Measured properties

Si (Fd-3m, diamond) by measurement -> work function 4.7 eV
Mo (Im-3m, A2) by measurement -> work function 4.29 eV
Cd by measurement -> work function 4.1 eV
TiO2 ((110) face) by measurement -> work function 5.3 eV
MnB2 by measurement -> work function 4.14 eV
C (Richardson work function, not temperature-corrected) by measurement -> work function 4.34 eV
Au by measurement -> work function 4.89 eV
Ag by measurement -> work function 4.68 eV
Pt ((111) face) by measurement -> work function 5.82 eV
Sn by measurement -> work function 4.3 eV
Rb by measurement -> work function 2.09 eV
Ag (film, deposited at 140 K or 300 K, same after annealing) by measurement -> work function 4.4 eV
Ta ((001) face, bcc) by measurement -> work function 4.15 eV
Cd (P63/mmc, hcp (A3)) by measurement -> work function 3.92 eV
MgO (catalyst support, listed as n-type) by measurement -> work function 3.5 eV
Ta ((111) face, bcc) by measurement -> work function 4.02 eV
TiB2 (Richardson constant A = 35 A/cm2/K2) by measurement -> work function 3.95 eV
Ti by measurement -> work function 4.53 eV
Na (polycrystal or average over low-index faces) by measurement -> work function 2.75 eV
Pt (film, thick polycrystalline overlayer on TiO2(110), 300 K) by measurement -> work function 5.6 eV
Ta (Richardson constant also fitted) by measurement -> work function 4.05 eV
Cu ((112) face, fcc) by measurement -> work function 4.53 eV
Ir ((100) face, fcc) by measurement -> work function 5.67 eV
Ni by measurement -> work function 5.22 eV
Ag (W0 in W = W0 + alpha T, extrapolated to 0 K) by measurement -> work function 4.5 eV
W ((116) face, from Richardson plot) by measurement -> work function 4.39 eV
Th (973 K) by measurement -> work function 3.92 eV
ZnTe (cubic, 300 K) by measurement -> work function 5.43 eV
Dy by measurement -> work function 3.3 eV
Rh (Richardson work function, not temperature-corrected) by measurement -> work function 4.58 eV
Pb (approximate value) by measurement -> work function 4 eV
TiB2 (probably effective work function) by measurement -> work function 3.95 eV